Reported measurements

- GaAs: Pockels coefficient (experimental) 1.2 pm/V
- CuCl (longitudinal effect): Pockels coefficient (experimental) 2.4 pm/V
- LiTaO3 (at 633 nm, trigonal 3m, effective rc = r33 - (no/ne)^3 r13, unclamped): Pockels coefficient (experimental) 22 pm/V
- CdS (P63mc, at 589 nm, wurtzite, effective rc = r33-(n1/n3)^3 r13, unclamped): Pockels coefficient (experimental) 4 pm/V
- LiTaO3 (at 633 nm, 3m, r51, clamped (high frequency)): Pockels coefficient (experimental) 20 pm/V
- GaP (at 630 nm, cubic, -43m, r41, clamped): Pockels coefficient (experimental) 1.06 pm/V
- KH2PO4 (-42m, r41, unclamped (low frequency)): Pockels coefficient (experimental) 8.8 pm/V
- BaTiO3 (at 546 nm, tetragonal (4mm), effective r33-(na/nc)^3 r13, clamped): Pockels coefficient (experimental) 23 pm/V
- LiNbO3 (trigonal, r13, congruent): Pockels coefficient (experimental) 8.6 pm/V
- Ba2NaNb5O15 (at 633 nm, orthorhombic, r13, high frequency (clamped)): Pockels coefficient (experimental) 7 pm/V
- NH4H2PO4 (at 656 nm, r63, clamped): Pockels coefficient (experimental) 5.5 pm/V
- GaN (at 633 nm, r13): Pockels coefficient (experimental) 1 pm/V
- CdTe (at 1000 nm, zincblende, r41, unclamped): Pockels coefficient (experimental) -4.5 pm/V
- HgS (at 630 nm, trigonal, class 32, r41): Pockels coefficient (experimental) 1.4 pm/V
- ZnTe (at 3410 nm, r41): Pockels coefficient (experimental) 4.2 pm/V
- Pb0.86La0.14(Zr0.3Ti0.7)0.965O3 (ceramic, effective linear coefficient r_c, poled): Pockels coefficient (experimental) 112 pm/V
- InP (r41): Pockels coefficient (experimental) -1.4 pm/V
- Ba2NaNb5O15 (point group mm2, r33, clamped): Pockels coefficient (experimental) 29 pm/V
- LiTaO3 (at 632 nm, r13): Pockels coefficient (experimental) 5.7 pm/V
- NH4H2PO4 (r63, clamped, 298 K): Pockels coefficient (experimental) 5.5 pm/V
- AgGaS2 (at 632.8 nm, r41, unclamped, low frequency, 298 K): Pockels coefficient (experimental) 4 pm/V
- CdS (P63mc, at 630 nm, wurtzite, r33, clamped, magnitude; sign opposite to r13): Pockels coefficient (experimental) 2.4 pm/V
- LiNbO3 (at 550 nm, r42, 300 K): Pockels coefficient (experimental) 28 pm/V
- ZnS (β, r41, 298 K): Pockels coefficient (experimental) -1.6 pm/V